Values from experiment

In the laboratory, Cr2WO6 (P42/mnm, trirutile, for Cr, in the basal plane, 4.2 K) shows an ordered moment of 2.14 μB. In the laboratory, DyNi2B2C (for Dy, along [110], 1.7 K) shows an ordered moment of 8.62 μB.